Measured properties

- VO(OH)2 (at 589 nm, duttonite, middle principal value): refractive index (lab-measured) 1.9
- ZrSiO4 (at 589 nm, zircon, least principal value): refractive index (lab-measured) 1.9
- Ca4Al2SO10(H2O)12 (at 589 nm, monosulphate, along c): refractive index (lab-measured) 1.5
- BaSO4 (at 589 nm, greatest principal value): refractive index (lab-measured) 1.6
- PbF2 (n_infinity, electronic long-wavelength limit): refractive index (lab-measured) 1.7
- KPtCl3(NH3)(H2O) (at 589 nm, middle principal value): refractive index (lab-measured) 1.6
- CsBr (film, visible): refractive index (lab-measured) 1.7
- ZrSiO4 (at 589 nm, zircon, natural gem, colourless, Sri Lanka, greatest principal value): refractive index (lab-measured) 2
- YPO4 (I41/amd, at 589 nm, xenotime, along c): refractive index (lab-measured) 1.8
- Si (near or beyond band gap): refractive index (lab-measured) 3.5
- Ca(OH)2 (at 589 nm, least principal value): refractive index (lab-measured) 1.6
- MgF2 (at 6000 nm, in the basal plane): refractive index (lab-measured) 1.3
- LiTaO3 (at 633 nm, trigonal 3m, in the basal plane): refractive index (lab-measured) 2.2
- Bi3O(AsO4)2OH (at 589 nm, middle principal value): refractive index (lab-measured) 2.2
- Ca(H2PO4)2(H2O) (at 589 nm, triclinic, greatest principal value): refractive index (lab-measured) 1.5
- CdS (at 589 nm, hexagonal, along c, 298 K): refractive index (lab-measured) 2.5
- NH4H2PO4 (at 404.656 nm, in the basal plane): refractive index (lab-measured) 1.5
- CaMg(CO3)2 (at 589 nm, dolomite, along c): refractive index (lab-measured) 1.5
- NH4MgPO4(H2O)6 (at 589 nm, struvite, single value): refractive index (lab-measured) 1.5
- PbSe (at 3000 nm): refractive index (lab-measured) 4.6
- Al2O3 (R-3c, at 5800 nm, sapphire, birefringent): refractive index (lab-measured) 1.6
- Ba2NaNb5O15 (least principal value): refractive index (lab-measured) 2.2
- LiNbO3 (at 404.7 nm, 5 mol% MgO-doped, congruent melt, Li/Nb = 0.946, in the basal plane): refractive index (lab-measured) 2.4
- Mn2.7Y0.3Al2.3Si2.7O12 (Ia-3d, at 589 nm, garnet): refractive index (lab-measured) 1.8